{"formula": "Cu0.71Zn0.29 (573 K)", "source": "lab-measured", "thermal conductivity [W/(m K)]": 114.2}
{"formula": "C (Fd-3m, diamond, type I, 77 K)", "source": "lab-measured", "thermal conductivity [W/(m K)]": 3550}
{"formula": "GeTe (rhombohedral, 300 K)", "source": "lab-measured", "thermal conductivity [W/(m K)]": 7}
{"formula": "Ag (293 K)", "source": "lab-measured", "thermal conductivity [W/(m K)]": 407.9}
{"formula": "B10C", "source": "lab-measured", "thermal conductivity [W/(m K)]": 10}
{"formula": "NaCl (halite, average of literature measurements, mostly 20-35 C, 298 K)", "source": "lab-measured", "thermal conductivity [W/(m K)]": 6}
{"formula": "B4C (773 K)", "source": "lab-measured", "thermal conductivity [W/(m K)]": 19}
{"formula": "Mo (673 K)", "source": "lab-measured", "thermal conductivity [W/(m K)]": 123.1}
{"formula": "HfN0.92 (ceramic, 298 K)", "source": "lab-measured", "thermal conductivity [W/(m K)]": 15}
{"formula": "Al (commercially pure, at 60% of melting temperature)", "source": "lab-measured", "thermal conductivity [W/(m K)]": 238}
{"formula": "BaTiO3 (300 K)", "source": "lab-measured", "thermal conductivity [W/(m K)]": 6.2}
{"formula": "V (Im-3m, bcc, 293 K)", "source": "lab-measured", "thermal conductivity [W/(m K)]": 30.98}